Values from experiment

compound, source, Young's modulus [GPa]
"CaLa2S4 (ceramic, described as glass-ceramic)", experimental, 96
"AlN (ceramic, hot pressed, 1% porosity)", experimental, 314
Si (along cantilever length), experimental, 169
Zn (298 K), experimental, 93
"Ta (commercially pure, 298 K)", experimental, 185
"Au (polycrystal, wrought, 60% reduction)", experimental, 79
"Al6Si2O13 (mullite, fully dense, 298 K)", experimental, 230
TiB2 (1363 K), experimental, 414
W2C, experimental, 422
"SiO2 (amorphous, 293 K)", experimental, 76
"Fe (Im-3m, α)", experimental, 211
Gd (hcp), experimental, 57